Experimental results

As measured, Rb (printed as specific gravity, 293 K) is found to have a density of 1.53 g/cm³. As measured, Na2Mg(CO3)2 (R-3, eitelite) is found to have a density of 2.737 g/cm³. RhBe was studied experimentally, and its density equals 9.036 g/cm³. ZnSnSb2 (298 K) was studied experimentally, and its density equals 5.72 g/cm³. As measured, Pb0.92La0.08Zr0.392Ti0.588O3 (ceramic, tetragonal perovskite, theoretical density from X-ray cell) is found to have a density of 7.874 g/cm³. BaO (cubic, 298 K) was studied experimentally, and its density equals 5.992 g/cm³. As measured, NaInSnS4 (hexagonal) is found to have a density of 3.102 g/cm³. BN (ceramic) was studied experimentally, and its density equals 2.27 g/cm³.